Take the bandgap of Cs3Sb2Br9 to be 2.36 eV. The bandgap of Te2Br is 0.6 eV.